Reported measurements

## Cu0.557Zn0.443 (for Cu, 913 to 1143 K)
Experimental results
diffusion prefactor D0: 0.038 cm²/s

## Ti (Im-3m, β (bcc), high-temperature range of non-Arrhenius data, single-process fit, for Co, 1673 to 1923 K)
Experimental results
diffusion prefactor D0: 0.11 cm²/s

## Co (for Mn, 1133 to 1378 K)
Experimental results
diffusion prefactor D0: 0.032 cm²/s

## Nb (for Mo)
Experimental results
diffusion prefactor D0: 920 cm²/s